compound, source, birefringence
"Rb2Cd(SO4)2(H2O)6 (at 589 nm, monoclinic Tutton's salt)", experimental, 0.015
"MnCO3 (at 589 nm, rhodochrosite)", experimental, 0.219